| Crystal | $E_g$ (eV) |
|---|---|
| UCoGe | 0 |
| U₃Ni₃Sb₄ | 0.27 |